Measured properties

Au0.845Sn0.155 (ζ, 273 K) | measured | formation enthalpy -4.06 kJ/mol
ZrC (298 K) | measured | formation enthalpy -199.38 kJ/mol
CrN (298 K) | measured | formation enthalpy -123 kJ/mol
MgWO4 (monoclinic, 298 K) | measured | formation enthalpy -1533.9 kJ/mol
RbF (cubic, 298 K) | measured | formation enthalpy -555.6 kJ/mol
Dy2O3 (cubic, 298 K) | measured | formation enthalpy -1863.2 kJ/mol
Pu2C3 (298 K) | measured | formation enthalpy -149.4 kJ/mol
AgI (P63mc, wurtzite) | measured | formation enthalpy -64 kJ/mol
MnCl2 (298 K) | measured | formation enthalpy -466.9 kJ/mol
CoO (cubic, 298 K) | measured | formation enthalpy -237.7 kJ/mol
NaH (298 K) | measured | formation enthalpy -57.3 kJ/mol
CaSO3(H2O)0.5 (298 K) | measured | formation enthalpy -1311.7 kJ/mol
SnS (298 K) | measured | formation enthalpy -100.42 kJ/mol
Ag3AsO4 (cubic, 298 K) | measured | formation enthalpy -634 kJ/mol
FeTe0.9 (298 K) | measured | formation enthalpy -28.4 kJ/mol
HgBr2 (298 K) | measured | formation enthalpy -169.5 kJ/mol
Ta2C (298 K) | measured | formation enthalpy -202.92 kJ/mol
TiN (298 K) | measured | formation enthalpy -336.07 kJ/mol
UF4(H2O)2.5 (298.15 K) | measured | formation enthalpy -2671.5 kJ/mol
TiCl3 (298 K) | measured | formation enthalpy -713.53 kJ/mol
FeAl2O4 (298 K) | measured | formation enthalpy -1969 kJ/mol
V0.475O0.525 (298 K) | measured | formation enthalpy -224 kJ/mol
Ag2O (298.15 K) | measured | formation enthalpy -30.59 kJ/mol
ZnS (298 K) | measured | formation enthalpy -200.8 kJ/mol
SnBr4 (298 K) | measured | formation enthalpy -407 kJ/mol
KH2PO4 (298 K) | measured | formation enthalpy -1568.3 kJ/mol
CsNH2 (298 K) | measured | formation enthalpy -118.4 kJ/mol
Fe4N (298 K) | measured | formation enthalpy -10.67 kJ/mol
Yb2SiO5 (298 K) | measured | formation enthalpy -2774.8 kJ/mol
BaPtCl6 (298 K) | measured | formation enthalpy -1180 kJ/mol
LiAlSi2O6 (spodumene, 298.15 K) | measured | formation enthalpy -3053.5 kJ/mol
KHSO4 (298.15 K) | measured | formation enthalpy -1160.6 kJ/mol